{"formula": "InSb (adiabatic, 298 K)", "source": "experimental", "elastic constant C44 [GPa]": 30}
{"formula": "ZnO (hexagonal, 298 K)", "source": "experimental", "elastic constant C44 [GPa]": 44}
{"formula": "ZnS (F-43m, sphalerite, 298 K)", "source": "experimental", "elastic constant C44 [GPa]": 44}
{"formula": "GaSb (302 K)", "source": "experimental", "elastic constant C44 [GPa]": 43}
{"formula": "NiO (Fm-3m, NaCl-type, 296 K)", "source": "experimental", "elastic constant C44 [GPa]": 105}
{"formula": "Ti0.728Nb0.2286Zr0.0209Ta0.0069O0.0156 (Im-3m, β (bcc), composition converted from wt%)", "source": "experimental", "elastic constant C44 [GPa]": 31}
{"formula": "LiF (Fm-3m, NaCl type)", "source": "experimental", "elastic constant C44 [GPa]": 63}
{"formula": "KH2PO4 (tetragonal)", "source": "experimental", "elastic constant C44 [GPa]": 13}